Laboratory data

formula, source, linear thermal expansion coefficient [10⁻⁶/K]
Yb (298 K), experimental, 26.3
"ZnO (hexagonal, along a)", experimental, 4.75
Au (523 K), experimental, 14.6
"ZrSiO4 (average coefficient, in the basal plane)", experimental, 3.7
"Ti (P63/mmc, alpha, hcp, commercially pure)", experimental, 8.36
"BeO (ceramic, mean coefficient up to this temperature, 873 K)", experimental, 7.7
Pt (annealed), experimental, 9.2
"Au (polycrystal, 100 K)", experimental, 11.67
Ge28Sb12Se60 (amorphous), experimental, 15
Ta8ZrC9 (293 to 1273 K), experimental, 6.7
"Ti (Im-3m, β, body-centered cubic, 1173 to 1343 K)", experimental, 12
"WO3 (monoclinic, 298 to 603 K)", experimental, 13.75
"VOBr (FeOCl type, along b, 78 to 300 K)", experimental, 18.6
"Zr (β, mean value for the high-temperature beta phase)", experimental, 9.7
Nd2O3 (1073 K), experimental, 11.37
"SiO2 (amorphous, fused silica, 298 K)", experimental, 0.4
"Nb (bcc, 298 K)", experimental, 7.1
"Fe2O3 (R-3c, corundum type, mean coefficient on heating, labelled alpha-1000; bulk linear, not along one axis)", experimental, 10.3
"ZrSiO4 (I41/amd, zircon, along c, 293 to 1293 K)", experimental, 5.6
"Rh (Fm-3m, cubic close packed, 298 to 1273 K)", experimental, 10.75
"Os (along c, 600 K)", experimental, 7.01
"Ca6Th4(SiO4)6O2 (along c, 298 K)", experimental, 5.2
"TiN (film, typical coating value)", experimental, 9.3
"Br (solid, along c, 200 K)", experimental, 29.55
SiC (1253 K), experimental, 4.3
"Cr3C2 (Pnma, orthorhombic D5_10 type, 423 to 1253 K)", experimental, 10.9
"Zn2SiO4 (ceramic, about 95% pure, balance glass, 298 to 473 K)", experimental, 1.2
"Sn (along c, 287 to 298 K)", experimental, 32.2
Ga (298 K), experimental, 18.1
LiF (298 K), experimental, 31
"SiO2 (quartz, in the basal plane, 273 to 373 K)", experimental, 13.3
"Al2O3 (ceramic, hot pressed, 298 K)", experimental, 7.5